formula	density (measured) [g/cm³]
Cu5TbTe4 (P6/mmm, hexagonal)	6.9
Cu2ZnSiS4 (α, orthorhombic)	4